Laboratory data

By experiment, one obtains for Ru (P63/mmc, hcp, 273 K) a heat capacity of 24.3 J/(mol K).
Measurements on Ag (99.99 wt% min purity) yield a heat capacity of 25.2 J/(mol K).
By experiment, one obtains for Fe (Regnault 1840s value) a heat capacity of 26.59 J/(mol K).
Measurements on BaCl2 (298 K) yield a heat capacity of 75.3 J/(mol K).
By experiment, one obtains for Bi2Te3 a heat capacity of 120.4 J/(mol K).
By experiment, one obtains for PbO (yellow, 298 K) a heat capacity of 45.8 J/(mol K).
By experiment, one obtains for Ni (fcc, 300 K) a heat capacity of 27.6 J/(mol K).
Measurements on Tb2O3 (298.15 K) yield a heat capacity of 115.1 J/(mol K).
Measurements on MgO (Fm-3m, rock salt, 300 K) yield a heat capacity of 37.32 J/(mol K).
Measurements on Cr (Im-3m, A2, 293 K) yield a heat capacity of 23.23 J/(mol K).
Measurements on TiO (s-A, 298 K) yield a heat capacity of 39.96 J/(mol K).
Measurements on CaMoO4 (298 K) yield a heat capacity of 117.2 J/(mol K).
Measurements on SiO2 (coesite, 298 K) yield a heat capacity of 45.35 J/(mol K).
By experiment, one obtains for Si (298 K) a heat capacity of 20.01 J/(mol K).
Measurements on C (graphite, 298.15 K) yield a heat capacity of 8.536 J/(mol K).
Measurements on Ca4Ti3O10 (298 K) yield a heat capacity of 337.76 J/(mol K).